Values from experiment

- TiSi2 (C54): unit cell (measured) c = 8.55 Å
- NbN (ε): unit cell (measured) a = 2.96 Å
- BiCa4V3O13 (P63, apatite): unit cell (measured) a = 9.82 Å
- Mg12NdY (β', base-centred orthorhombic, precipitate in aged Mg alloy): unit cell (measured) a = 6.4 Å, b = 22.3 Å, c = 5.2 Å
- KCa2Nb3O10 (powder, orthorhombic): unit cell (measured) a = 3.87 Å, b = 3.85 Å, c = 29.5 Å
- Sr3.1Ca5.9Bi0.4Y0.3Pb0.3Cu16.7O29 ((M2Cu2O3)5(CuO2)7 type): unit cell (measured) a = 11.32 Å, b = 12.75 Å, c = 19.49 Å
- La1.85Sr0.15Cu0.995Ni0.005O4 (powder): unit cell (measured) a = 3.78 Å, c = 13.23 Å
- CoSn2 (tI12): unit cell (measured) a = 6.36 Å
- ThGe2 (α, tetragonal): unit cell (measured) a = 4.11 Å, c = 14.19 Å
- LaOs2 (Fd-3m, C15 Cu2Mg type): unit cell (measured) a = 7.74 Å
- PuAl3 (P63/mmc, PuAl3 type): unit cell (measured) c = 14.4 Å
- NbVO5 (powder, orthorhombic): unit cell (measured) a = 11.85 Å, b = 5.51 Å, c = 6.92 Å